Values from experiment

- KF (Fm-3m, rock salt, Hill average of single-crystal constants, 295 K): shear modulus (lab-measured) 16.7 GPa
- Ge (Fd-3m, diamond, along [110], 298 K): shear modulus (lab-measured) 41 GPa
- ZnO (P63mc, wurtzite, Hill average from single-crystal constants, 293 K): shear modulus (lab-measured) 45.55 GPa
- MnO (manganosite, 298 K): shear modulus (lab-measured) 68.1 GPa
- Ho (hcp): shear modulus (lab-measured) 26.4 GPa
- Cu50Zr50 (amorphous): shear modulus (lab-measured) 28.7 GPa
- Fe (polycrystal, annealed, commercial purity): shear modulus (lab-measured) 82 GPa
- Th: shear modulus (lab-measured) 30.99 GPa
- Mo (Im-3m, bcc): shear modulus (lab-measured) 119.7 GPa
- Mg2SiO4 (Fd-3m, ringwoodite, anhydrous): shear modulus (lab-measured) 119 GPa
- Sn (polycrystal, tetragonal): shear modulus (lab-measured) 17.9 GPa
- Cr2AlC: shear modulus (lab-measured) 116 GPa
- (ZrO2)0.92(Y2O3)0.08 (cubic, fully dense, 298 K): shear modulus (lab-measured) 83.3 GPa
- Ba (Im-3m, A2, 298 K): shear modulus (lab-measured) 4.86 GPa
- Th (polycrystal, approximate value, 298 K): shear modulus (lab-measured) 31.38 GPa
- Nd (hexagonal): shear modulus (lab-measured) 16.3 GPa